Values from experiment

BP (at 458 nm, 298 K) was studied experimentally, and its refractive index equals 3.34.

As measured, Se (amorphous, at 640 nm, glassy) is found to have a refractive index of 2.77.

As measured, YbF3 (film, at 633 nm) is found to have a refractive index of 1.501.

MgBaF4 (at 587.725 nm, least principal value, 295 K) was studied experimentally, and its refractive index equals 1.4492.

As measured, AlTl(SO4)2(H2O)12 (at 589 nm) is found to have a refractive index of 1.5011.

Ag3SbS3 (at 5300 nm, pyrargyrite, along c) was studied experimentally, and its refractive index equals 2.6221.

As measured, Be3Al2Si6O18 (at 589.3 nm, along c) is found to have a refractive index of 1.5711.

Sb (red light) was studied experimentally, and its refractive index equals 3.17.

Ca3(B(OH)4)4(OH)2 (at 589 nm, olshanskyite, middle principal value) was studied experimentally, and its refractive index equals 1.568.

(Na0.82K0.18)2Ca(CO3)2 (Cmc21, at 589 nm, nyerereite, greatest principal value) was studied experimentally, and its refractive index equals 1.5345.

As measured, ZnCl2 (at 589 nm, along c, 298 K) is found to have a refractive index of 1.713.

As measured, SiO2 (at 589 nm, cristobalite (tetragonal), along c) is found to have a refractive index of 1.484.

AlBeSiO4(OH) (P21/c, at 589 nm, euclase, least principal value) was studied experimentally, and its refractive index equals 1.653.

Na2Al2Si3O10(H2O)2 (at 589 nm, natrolite, middle principal value) was studied experimentally, and its refractive index equals 1.479.

As measured, (ZrO2)0.91(Y2O3)0.09 (at 589.3 nm, cubic) is found to have a refractive index of 2.1768.

As measured, PbTe (film, at 10000 nm) is found to have a refractive index of 5.5.

La2O3 (film, sol-gel dip coating, visible) was studied experimentally, and its refractive index equals 1.78.

As measured, (NH4)2Co(SO4)2(H2O)6 (at 623 nm, greatest principal value) is found to have a refractive index of 1.5011.

As measured, K0.95Li0.05Ta0.22Nb0.78O3 (at 633 nm, tetragonal, in the basal plane, 298 K) is found to have a refractive index of 2.3002.

As measured, Mg2SiO4 (at 589 nm, forsterite, cobalt-doped, least principal value) is found to have a refractive index of 1.635.

CdGeP2 (at 800 nm, in the basal plane) was studied experimentally, and its refractive index equals 3.4833.

As measured, KAlSi3O8 (at 589 nm, sanidine) is found to have a refractive index of 1.522.

KAl3Si3O10(OH)2 (at 589 nm, muscovite, natural rose variety, trace Mn, middle principal value) was studied experimentally, and its refractive index equals 1.586.

As measured, NiSO4(H2O)7 (at 589 nm, orthorhombic, middle principal value) is found to have a refractive index of 1.4893.

KH2PO4 (I-42d, at 404.7 nm, tetragonal, in the basal plane) was studied experimentally, and its refractive index equals 1.5234.

As measured, NiSi2 (film, at 619.9 nm, polycrystalline film) is found to have a refractive index of 3.115.

As measured, ZnS (polycrystal, at 2153 nm) is found to have a refractive index of 2.2616.

As measured, Nd2(SO4)3(H2O)8 (at 589 nm, monoclinic, middle principal value) is found to have a refractive index of 1.551.

As measured, Al2O3 (R-3c, at 700 nm, corundum (ruby), ruby, about 0.05% Cr, along c) is found to have a refractive index of 1.7556.

As measured, CuCl (at 546.1 nm, 300 K) is found to have a refractive index of 1.93.

As measured, SiO2 (at 589 nm, quartz, greatest principal value) is found to have a refractive index of 1.55.

As measured, SrCO3 (at 589 nm, strontianite, natural, 1.75 wt% BaO, 0.8 wt% CaO, greatest principal value) is found to have a refractive index of 1.681.